Laboratory data

According to lab measurements, Fe2CoO4 (spinel) has a unit cell of a = 8.367 Å. In the laboratory, KNa2 (P63/mmc, MgZn2 type (C14)) shows a unit cell of a = 7.48 Å, c = 12.27 Å. In the laboratory, V3Cd (Pm-3n, Cr3Si type) shows a unit cell of a = 4.943 Å. According to lab measurements, HoNi2B2C (I4/mmm, 298 K) has a unit cell of a = 3.515 Å. According to lab measurements, Co2Mn3O8 (orthorhombic) has a unit cell of a = 5.743 Å, b = 4.915 Å, c = 9.361 Å. According to lab measurements, Tl3BiCl6 (steropesite) has a unit cell of a = 26.69 Å, b = 15.127 Å, c = 13.014 Å. In the laboratory, TiTe2 (P-3m1, CdI2 type) shows a unit cell of a = 3.766 Å, c = 6.491 Å. According to lab measurements, Ti2.45S4 (P63mc, 4-layer hexagonal) has a unit cell of a = 3.42 Å, c = 11.444 Å. In the laboratory, Ba2Ce2NaFeTi2Si8O26(OH)(H2O) (joaquinite-(Ce)) shows a unit cell of a = 10.52 Å, b = 9.69 Å, c = 11.83 Å. According to lab measurements, CrSBr (100 K) has a unit cell of a = 4.738 Å, b = 3.504 Å, c = 7.907 Å. In the laboratory, LiMgBi (antifluorite type) shows a unit cell of a = 6.76 Å. In the laboratory, PuF3 (P-3c1, LaF3 type) shows a unit cell of a = 7.092 Å, c = 7.254 Å. According to lab measurements, NbCl5 (monoclinic) has a unit cell of a = 18.3 Å, b = 17.98 Å, c = 5.888 Å. In the laboratory, Ca2SiO4 (α, stabiliser present) shows a unit cell of a = 5.46 Å. According to lab measurements, FeAl3 (orthorhombic) has a unit cell of b = 15.491 Å, c = 8.096 Å. According to lab measurements, KGaGe3O8 (powder, hexagonal, high-pressure synthesis, tentative powder indexing) has a unit cell of a = 7.97 Å, c = 6.96 Å. In the laboratory, Sr3ZnNb2O9 (ceramic, perovskite) shows a unit cell of a = 5.658 Å, c = 6.929 Å. According to lab measurements, Sm2SiO4Se (orthorhombic) has a unit cell of a = 6.126 Å, b = 7.09 Å, c = 10.94 Å. According to lab measurements, (PbS)1.12VS2 (monoclinic misfit layer, PbS sublattice) has a unit cell of c = 23.896 Å. In the laboratory, CaNi5 (P6/mmm, powder, before hydrogen activation) shows a unit cell of a = 4.952 Å, c = 3.937 Å. According to lab measurements, LiFePO4 (powder, olivine, regenerated, 0.1287% Al impurity) has a unit cell of a = 10.328 Å, b = 6.007 Å, c = 4.692 Å. In the laboratory, BaCo0.4Zn0.4Ti0.8Fe10.4O19 (P63/mmc, polycrystal, M-type hexaferrite (magnetoplumbite)) shows a unit cell of c = 23.252 Å. In the laboratory, Yb0.83Fe4Sb12 (filled skutterudite) shows a unit cell of a = 9.15 Å. In the laboratory, Fe0.6Mn0.1Al0.3 (polycrystal, bcc, mechanically alloyed and sintered at 1100 C, 298 K) shows a unit cell of a = 2.902 Å.